Task: give the experimental result for NaOsO3 (G-type).
Answer: magnetic order antiferromagnetic

Task: give the experimental result for PrNiO3 (Pnma, perovskite).
Answer: magnetic order antiferromagnetic

Q: What magnetic order has been measured for UGe2?
A: ferromagnetic.

Q: What magnetic order has been measured for NdMn2Ge2 (I4/mmm, powder, ThCr2Si2 type)?
A: ferromagnetic.

Task: give the experimental result for Li0.84Cr0.84Ni0.32O2 (R-3m, polycrystal, α-NaFeO2 type).
Answer: magnetic order antiferromagnetic

Task: give the experimental result for UCoGe (weak itinerant, coexists with superconductivity).
Answer: magnetic order ferromagnetic

Q: What magnetic order has been measured for LuFeO3 (orthoferrite, canted, weak ferromagnet, 298 K)?
A: antiferromagnetic.

Q: What magnetic order has been measured for Sc3In (very weak)?
A: ferromagnetic.

Task: give the experimental result for CoCrFeNi (fcc).
Answer: magnetic order ferromagnetic

Q: What magnetic order has been measured for Pr0.95Mn1.05O3 (powder, with weak ferromagnetic moment)?
A: antiferromagnetic.

Q: What magnetic order has been measured for PrMn2Si2?
A: antiferromagnetic.

Task: give the experimental result for UAlIr (P-62m, Fe2P type (C22)).
Answer: magnetic order ferromagnetic

Task: give the experimental result for PrOs4As12 (skutterudite).
Answer: magnetic order antiferromagnetic

Q: What magnetic order has been measured for GdMn2Ge2 (I4/mmm, ThCr2Si2 type, collinear, below 95 K; antiferromagnetic from 95 to 363 K)?
A: ferrimagnetic.

Q: What magnetic order has been measured for LiMg0.5Mn1.5O4 (spinel)?
A: ferromagnetic.

Task: give the experimental result for Zn0.8Cr0.2Te (film).
Answer: magnetic order ferromagnetic